According to lab measurements, Gd2Fe14B (8j2 site, for Fe, 85 K) has a quadrupole splitting of 0.64 mm/s.

According to lab measurements, Fe9(PO4)O8 (Fe(4) octahedral Fe(II), first doublet, fit model II, for Fe, 292 K) has a quadrupole splitting of 1.3 mm/s.

According to lab measurements, KFe2(PO4)2(OH)(H2O)2 (leucophosphite, Fe3+, Fe(1) site, for Fe, 298 K) has a quadrupole splitting of 0.84 mm/s.

According to lab measurements, FeOOH (β, paramagnetic state; non-stoichiometric, contains halide and water, for Fe) has a quadrupole splitting of 0.7 mm/s.

According to lab measurements, SrFeO2.78 (Fe3+ site 2, for Fe, 298 K) has a quadrupole splitting of 0.2 mm/s.

According to lab measurements, Pr13.5Fe44.5B42 (for Fe, 4.2 K) has a quadrupole splitting of 0.55 mm/s.

In the laboratory, Y13.5Fe44.5B42 (for Fe, 4.2 K) shows a quadrupole splitting of 0.54 mm/s.

In the laboratory, (Ca0.98Na0.03)(Mg0.68Al0.16Fe0.10Ti0.04)(Si1.77Al0.23)O6 (C2/c, powder, diopside, Fe3+, average of distribution, for Fe, 125 K) shows a quadrupole splitting of 1 mm/s.

According to lab measurements, FePO4 (Cmcm, ε, orthorhombic, CrVO4 type, metastable high-pressure phase, for Fe) has a quadrupole splitting of 1.9 mm/s.

In the laboratory, YBa2(Cu0.95Fe0.05)3O7 (powder, doublet C; similar for all Fe and oxygen contents, oxygen content nominal, for Fe) shows a quadrupole splitting of 0.55 mm/s.

According to lab measurements, Fe2GeO4 (Fd-3m, spinel, Fe2+ on octahedral sites, for Fe) has a quadrupole splitting of 3 mm/s.

In the laboratory, Sm2Fe17N2.6 (6c site, eQVzz/2, for Fe, 85 K) shows a quadrupole splitting of 0.09 mm/s.